As measured, MnBi (P63/mmc, NiAs type) is found to have a density of 9040 kg/m³. As measured, B (rhombohedral) is found to have a density of 2466 kg/m³. SiO2 (α quartz) was studied experimentally, and its density equals 2650 kg/m³. As measured, Fe9Si6O20(OH)5 (P21/c, deerite) is found to have a density of 3837 kg/m³. As measured, Mo (>99% pure) is found to have a density of 10220 kg/m³. Na0.47Ca0.53Al1.53Si2.47O8 (plagioclase) was studied experimentally, and its density equals 2690 kg/m³. As measured, B4C (ceramic, hot pressed) is found to have a density of 2450 kg/m³. As measured, FeO (cubic, 298 K) is found to have a density of 5700 kg/m³. As measured, Y3Si3O10OH (P21/c) is found to have a density of 4340 kg/m³. SiO2 (quartz, 800 K) was studied experimentally, and its density equals 2580 kg/m³. Ti was studied experimentally, and its density equals 4506 kg/m³. As measured, MnFe2O4 (Fd-3m, jacobsite, spinel) is found to have a density of 4870 kg/m³. LiH (100 K) was studied experimentally, and its density equals 785.2 kg/m³. Fe0.571Mn0.267Si0.112Cr0.050 was studied experimentally, and its density equals 7200 kg/m³. U was studied experimentally, and its density equals 18940 kg/m³. As measured, MgO (1250 K) is found to have a density of 3445 kg/m³. As measured, Al (approximate, 293 K) is found to have a density of 2700 kg/m³. UO2 was studied experimentally, and its density equals 10500 kg/m³. Ni (film, electroplated, as deposited) was studied experimentally, and its density equals 8900 kg/m³. Sb (polycrystal, 600 K) was studied experimentally, and its density equals 6615 kg/m³. LiNbO3 (trigonal, 298 K) was studied experimentally, and its density equals 4655 kg/m³. Y3Al5O12 (garnet, 298 K) was studied experimentally, and its density equals 4560 kg/m³. As measured, B4C is found to have a density of 2512 kg/m³. Rh (293 K) was studied experimentally, and its density equals 12410 kg/m³.